Laboratory data

When TiO2 (axis average (2a+c)/3, 299 to 728 K) is measured, the linear thermal expansion coefficient is 9 10⁻⁶/K. When Si3N4 (β, average over axes, 300 K) is measured, the linear thermal expansion coefficient is 1.5 10⁻⁶/K. When La0.2Sr0.7TiO3 (mean, in air, oxygen-nonstoichiometric, 300 to 1273 K) is measured, the linear thermal expansion coefficient is 8.6 10⁻⁶/K. When La0.9Sr0.1Ga0.8Mg0.2O3 (ceramic, perovskite, oxygen-deficient, O3-delta, 300 to 1473 K) is measured, the linear thermal expansion coefficient is 12 10⁻⁶/K. When SiC (ceramic, BeO added, 298 to 673 K) is measured, the linear thermal expansion coefficient is 3.7 10⁻⁶/K. Researchers measured Cr7C3 (P31c, hexagonal) and found that its linear thermal expansion coefficient is 11 10⁻⁶/K. When Mn (δ, 1410 to 1517 K) is measured, the linear thermal expansion coefficient is 42 10⁻⁶/K. When TiO2 (I41/amd, anatase, along c, 298 to 1073 K) is measured, the linear thermal expansion coefficient is 14 10⁻⁶/K. Researchers measured UO2 (ceramic, 298 to 1173 K) and found that its linear thermal expansion coefficient is 10 10⁻⁶/K. Researchers measured LaCo0.5Ti0.5O3 (Pnma, ceramic, orthorhombic perovskite, oxidized phase, measured in air, 373 to 1073 K) and found that its linear thermal expansion coefficient is 10 10⁻⁶/K. Researchers measured SiC (film, 1800 K) and found that its linear thermal expansion coefficient is 5.5 10⁻⁶/K. When GdBaCoFeO5 (ceramic, oxygen content 5+delta, mean over unstated high-temperature range) is measured, the linear thermal expansion coefficient is 17 10⁻⁶/K. Researchers measured CaO (298 to 873 K) and found that its linear thermal expansion coefficient is 12 10⁻⁶/K. When Zr0.913Y0.087O1.957 (8 wt% yttria-stabilized zirconia, 293 to 1273 K) is measured, the linear thermal expansion coefficient is 11 10⁻⁶/K. When SiC (polycrystal, α, 298 to 1273 K) is measured, the linear thermal expansion coefficient is 4.7 10⁻⁶/K. Researchers measured Al and found that its linear thermal expansion coefficient is 24 10⁻⁶/K. When Mn (I-43m, α, recommended value, 100 K) is measured, the linear thermal expansion coefficient is 10 10⁻⁶/K. When Cu2GeS3 (diamond type) is measured, the linear thermal expansion coefficient is 7.2 10⁻⁶/K. Researchers measured Pb (linear coefficient at 0 C, 273 K) and found that its linear thermal expansion coefficient is 28 10⁻⁶/K. Researchers measured La0.9Sr0.1Co0.2Fe0.8O3 (oxygen-nonstoichiometric (3-delta), 573 to 1173 K) and found that its linear thermal expansion coefficient is 16 10⁻⁶/K. Researchers measured ZrW2O8 (powder, solid-state reaction, mean across alpha-beta transition, 298 to 773 K) and found that its linear thermal expansion coefficient is -6.3 10⁻⁶/K. Researchers measured MgCO3 (R-3c, magnesite, along c) and found that its linear thermal expansion coefficient is 23 10⁻⁶/K. When Pt (Fm-3m, fcc, 273 to 873 K) is measured, the linear thermal expansion coefficient is 9.7 10⁻⁶/K. Researchers measured VC (cubic) and found that its linear thermal expansion coefficient is 8 10⁻⁶/K.